Experimental results

formula, source, bond length [Å]
"Bi2Te3 (R-3m, tetradymite type, Bi to outer-layer Te1, for Bi-Te)", lab-measured, 3
"Zr(MoO4)2 (P-31c, high-temperature, shortest Mo-O, terminal oxygen O(4), for Mo-O)", lab-measured, 1.7
"MgTe (tetrahedrally coordinated structure, for Mg-Te)", lab-measured, 2.8
"H2O (ice VI, between hydrogen-bonded molecules, quenched, for O-O, 98 K)", lab-measured, 2.8
"Pr2Si2O7 (P21/c, G-type, mean of eight, Pr(1) site, for Pr-O)", lab-measured, 2.6
"RbI (Fm-3m, NaCl type, for Rb-I)", lab-measured, 3.7
"Bi2Te2S (R-3m, tetradymite, for Bi-S)", lab-measured, 3
"GaS (β, for Ga-S)", lab-measured, 2.3